Reported measurements

- SiC (packaging-grade ceramic, 298 K): linear thermal expansion coefficient (experimental) 3.7 10⁻⁶/K
- Cu (293 to 373 K): linear thermal expansion coefficient (experimental) 16.69 10⁻⁶/K
- Tl (hexagonal): linear thermal expansion coefficient (experimental) 29.4 10⁻⁶/K
- Ti (engineering material): linear thermal expansion coefficient (experimental) 8.6 10⁻⁶/K
- Sn (tetragonal): linear thermal expansion coefficient (experimental) 22 10⁻⁶/K
- Pt (mean, from total elongation 0-1000 °C, 273 to 1273 K): linear thermal expansion coefficient (experimental) 10.19 10⁻⁶/K
- Mn3Zn0.8Co0.2N (Pm-3m, polycrystal, antiperovskite, negative expansion near magnetic transition, 125 to 180 K): linear thermal expansion coefficient (experimental) -55.3 10⁻⁶/K
- InSb (300 K): linear thermal expansion coefficient (experimental) 5.1 10⁻⁶/K
- Ru (in the basal plane, 423 K): linear thermal expansion coefficient (experimental) 6.1 10⁻⁶/K
- Al2O3 (polycrystal, α, 273 to 400 K): linear thermal expansion coefficient (experimental) 6.03 10⁻⁶/K
- Al2O3 (R-3c, sapphire, 298 to 973 K): linear thermal expansion coefficient (experimental) 8.7 10⁻⁶/K
- TiO2 (tetragonal, in the basal plane): linear thermal expansion coefficient (experimental) 7.14 10⁻⁶/K
- WC (P-6m2, WC-type (Bh), along c): linear thermal expansion coefficient (experimental) 7.3 10⁻⁶/K
- Fe (γ): linear thermal expansion coefficient (experimental) 23 10⁻⁶/K
- Th0.80Ce0.10Zr0.10O2 (Fm-3m, fluorite, 293 to 1473 K): linear thermal expansion coefficient (experimental) 9.88 10⁻⁶/K
- Pt (room temperature or 0-100 C mean): linear thermal expansion coefficient (experimental) 8.99 10⁻⁶/K
- ThO2 (average lattice expansion, 293 to 1473 K): linear thermal expansion coefficient (experimental) 9.58 10⁻⁶/K
- ZnSe (CVD, Raytheon Raytran, 163 K): linear thermal expansion coefficient (experimental) 5.6 10⁻⁶/K
- Pu (β): linear thermal expansion coefficient (experimental) 38 10⁻⁶/K
- ZnSe: linear thermal expansion coefficient (experimental) 9 10⁻⁶/K
- U (α, along b, 293 K): linear thermal expansion coefficient (experimental) 0.5 10⁻⁶/K
- CaCO3 (aragonite, along a, 293 to 673 K): linear thermal expansion coefficient (experimental) 8.3 10⁻⁶/K
- Zr (P63/mmc, polycrystal, hcp, 295 K): linear thermal expansion coefficient (experimental) 5.9 10⁻⁶/K
- FeMnSiO4 (olivine, along b, 293 to 1273 K): linear thermal expansion coefficient (experimental) 10.8 10⁻⁶/K
- SiC (ceramic, indicative value): linear thermal expansion coefficient (experimental) 4.5 10⁻⁶/K
- KCl (273 K): linear thermal expansion coefficient (experimental) 35.7 10⁻⁶/K
- Mg2Al4Si5O18 (cordierite, along c): linear thermal expansion coefficient (experimental) -0.9 10⁻⁶/K
- (NH4)2SO4 (mascagnite, along b, 298 K): linear thermal expansion coefficient (experimental) 28.43 10⁻⁶/K
- Er (P63/mmc, hcp, along a, 297 K): linear thermal expansion coefficient (experimental) 7.9 10⁻⁶/K
- CsZr2(PO4)3 (NZP type, along a, 296 to 1273 K): linear thermal expansion coefficient (experimental) 0.29 10⁻⁶/K
- SiO2 (amorphous, fused silica, 473 to 673 K): linear thermal expansion coefficient (experimental) 0.6 10⁻⁶/K
- Al (350 K): linear thermal expansion coefficient (experimental) 24.1 10⁻⁶/K